Experimental results

compound & method & effective paramagnetic moment [μB] \\
\hline
Ce3Bi4Pt3 (Curie-Weiss fit above about 100 K, for Ce) & experiment & 2.42 \\
VCl2(H2O)2 (strongly temperature-dependent moment, for V, 290 K) & experiment & 3.24 \\
Pr2O3 (for Pr, 298 K) & experiment & 3.71 \\
LiFePO4 (powder, HTR sample before water immersion, under 1% Li vacancies, ferric oxide impurity contribution subtracted, for Fe) & experiment & 5.36 \\
GdCrB4 (Pbam, Curie-Weiss fit above 77 K, for Gd) & experiment & 7.7 \\
LiFePO4 (powder, SSR sample before water immersion, under 1% Li vacancies, for Fe) & experiment & 5.38 \\
Gd7Rh3 (for Gd) & experiment & 7.92 \\
(NH4)V(SO4)2(H2O)12 (alum, for V, 300 K) & experiment & 2.8 \\
DyP (Fm-3m, NaCl type, for Dy) & experiment & 9.9 \\
(NH4)2V(SO4)2(H2O)6 (Tutton salt, temperature independent, for V) & experiment & 3.77 \\
MnTeO3 (orthorhombic high-pressure form, MnSeO3 type, for Mn) & experiment & 6.2 \\
CrVO4 (Cmcm, CrVO4 type, approximate, for Cr) & experiment & 4 \\
Rb2RuBr6 (approximate, for Ru, 298 K) & experiment & 2.8 \\
CrO2 (for Cr) & experiment & 2.4 \\
Co0.9925Ni0.0075Sb3 (polycrystal, per Ni, undoped CoSb3 susceptibility subtracted, for Ni) & experiment & 1.733 \\
MnCl2 (for Mn, 2 to 20 K) & experiment & 5.79 \\
GdRh5 (high-temperature phase, unannealed, for Gd) & experiment & 7.95 \\
K4U(NCS)8 (Curie-Weiss fit with large Weiss constant, for U, 95 to 286 K) & experiment & 3.26 \\
SmRh4B4 (Curie-Weiss fit plus Van Vleck term, for Sm) & experiment & 0.632 \\
UCd11 (Curie-Weiss fit 5-300 K, only 5 data points, for U, 5 to 300 K) & experiment & 3.79 \\
MnGeO3 (Pbca, orthorhombic, for Mn) & experiment & 5.48 \\
U2Os3Al9 (Y2Co3Ga9 type, for U, along [100]) & experiment & 2.82 \\
HoCoSn (Pnma, TiNiSi type, for Ho) & experiment & 10.44 \\
Er2O2SO4 (powder, Curie-Weiss fit below 40 K, for Er) & experiment & 7.5 \\